Laboratory data

Si (Fd-3m, diamond, 298 K) | experimental | linear thermal expansion coefficient 2.57 10⁻⁶/K